Laboratory data

[experimental] K2Mg6(Al2Si6O20)F4 (fluorophlogopite, synthetic mica): static permittivity = 6.5
[experimental] SiO2 (quartz, radio frequency, natural, Kinbuzan, along c): static permittivity = 4.27
[experimental] Ba0.97Ca0.03Ti0.9995Mn0.0005O3 (ceramic, 3 at.% Li-doped, poled, free (eps33T), 96.9% dense): static permittivity = 1839
[experimental] BaPr2Ti5O14 (ceramic, at microwave frequency): static permittivity = 81
[experimental] Pb0.45Ca0.55Fe0.5Nb0.5O3 (ceramic, perovskite, at 3 GHz): static permittivity = 91
[experimental] Mg3Gd4Al44O75 (ceramic, magnetoplumbite, microwave, nominal composition, minor unknown phase, 298 K): static permittivity = 18.3
[experimental] KH2PO4 (at 1 MHz, in the basal plane, 298 K): static permittivity = 44.3
[experimental] BaTiO3 (typical at microwave frequencies): static permittivity = 1200
[experimental] ZnO (at 100 kHz, along c, 298 K): static permittivity = 9.9
[experimental] Cd2Nb2O7 (ceramic, 243 K): static permittivity = 2115
[experimental] Ge (at microwave frequencies): static permittivity = 16
[experimental] Al2O3 (R-3c, ceramic, α (corundum), at 1 kHz, 99.9% alumina, grain size 15-45 um, 298 K): static permittivity = 10.1
[experimental] ZnSe (cubic (-43m), unclamped): static permittivity = 9.1
[experimental] KCl: static permittivity = 4.6
[experimental] SiO2 (amorphous, glass, at 9.4 GHz, 673 K): static permittivity = 3.84
[experimental] BaTiO3 (approximate, 298 K): static permittivity = 1200